Reported measurements

compound	cohesive energy (lab-measured) [eV per atom]
N2 (solid, heat of atomization at melting point)	4.9